Measured properties

[measured] Nb (cold worked 92% reduction, about 99.9% purity, 298 K): resistivity = 15 μΩ cm
[measured] FeAl3 (298 K): resistivity = 141 μΩ cm
[measured] Mg0.9547Al0.0453 (300 K): resistivity = 14 μΩ cm
[measured] Zr (polycrystal, 573.2 K): resistivity = 88 μΩ cm